According to lab measurements, ZnS (ZnS structure) has an electronic permittivity of 5.

In the laboratory, ZnSnP2 (sphalerite) shows an electronic permittivity of 8.3.

In the laboratory, AgCl (table mostly at 300 K) shows an electronic permittivity of 4.

According to lab measurements, KCl (from squared refractive index) has an electronic permittivity of 2.22.

According to lab measurements, ZnS has an electronic permittivity of 5.105.

In the laboratory, CuInSe2 (298 K) shows an electronic permittivity of 9.

In the laboratory, NaCl shows an electronic permittivity of 2.41.

In the laboratory, Xe (solid, low-frequency optical dielectric constant of bulk solid) shows an electronic permittivity of 2.22.

According to lab measurements, CuBr (background dielectric constant at exciton resonance) has an electronic permittivity of 4.06.

In the laboratory, BN shows an electronic permittivity of 4.5.

In the laboratory, ZnGeP2 (in the basal plane) shows an electronic permittivity of 9.749.

In the laboratory, PrB6 (film, bound-electron part, from ε' versus squared wavelength) shows an electronic permittivity of 11.1.